[measured] CaCl2: melting point = 780 °C
[measured] PbAs2Se3S (incongruent): melting point = 417 °C